In the laboratory, SnS (film, orthorhombic, Bi-doped, spray pyrolysis) shows an optical gap of 1.4 eV. According to lab measurements, Sn3O4 (microwave-hydrothermal flower-like microspheres) has an optical gap of 2.73 eV. In the laboratory, TeO2 (amorphous, film, reactively sputtered, slightly substoichiometric TeO2-x) shows an optical gap of 3.76 eV. In the laboratory, Dy2O3 shows an optical gap of 5.0 eV. According to lab measurements, C60 (fullerite, optical absorption cut-off) has an optical gap of 1.8 eV. In the laboratory, Cu2O (film, direct allowed transition, Tauc plot, 298 K) shows an optical gap of 2.05 eV. According to lab measurements, GaP0.53Sb0.47 (absorption spectra) has an optical gap of 1.14 eV. In the laboratory, Y2Mo3O12 (film, magnetron sputtered) shows an optical gap of 4.58 eV. According to lab measurements, HfO2 (film, indirect, polycrystalline, mainly monoclinic with tetragonal and orthorhombic, ellipsometry, 300 K) has an optical gap of 5.34 eV. According to lab measurements, Y2O3 has an optical gap of 5.5 eV. In the laboratory, Si0.967H0.033 (amorphous, film, hydrogenated a-Si:H, 3.3% H, undoped, magnetron sputtered) shows an optical gap of 1.8 eV. According to lab measurements, Si (near-intrinsic, 300 K) has an optical gap of 1.12 eV. According to lab measurements, ZnSe (F-43m, zinc blende) has an optical gap of 2.6 eV. In the laboratory, YBa2Cu3O6 (tetragonal, charge-transfer gap of semiconducting phase) shows an optical gap of 1.7 eV. In the laboratory, CuInSe2 (film, direct, p-type, approximate value, optical absorption Tauc plot) shows an optical gap of 0.9 eV. According to lab measurements, ZnO (film, direct, sol-gel film about 8 nm thick on glass, Tauc plot) has an optical gap of 3.25 eV.